The band-gap energy is 2.85 eV for Na4MgSi2Se6, 3.14 eV for NaNO2, 3.93 eV for Na2Ga2SiS6 and 1.95 eV for Na8Mn2(Ge2Se6)2.